HIO3 (α) | experimental | elastic constant C66 17.8 GPa
SrSO4 (celestine, 293 K) | experimental | elastic constant C66 26.6 GPa
Ti (P63/mmc, hcp, 873 K) | experimental | elastic constant C66 16.6 GPa
NaMgF3 (perovskite (orthorhombic), 298 K) | experimental | elastic constant C66 50.4 GPa
CdS (300 K) | experimental | elastic constant C66 16.3 GPa
SrCu2(BO3)2 (1.5 K) | experimental | elastic constant C66 82 GPa
UPt3 (P63/mmc, hexagonal, 300 K) | experimental | elastic constant C66 83.6 GPa
MgSiO3 (R-3, ilmenite) | experimental | elastic constant C66 152 GPa
Zr (P63/mmc, α, 73 K) | experimental | elastic constant C66 43.2 GPa
NaAlSi3O8 (albite, 298 K) | experimental | elastic constant C66 32 GPa
ZnO (P63mc, wurtzite) | experimental | elastic constant C66 44.29 GPa
CdS | experimental | elastic constant C66 16.05 GPa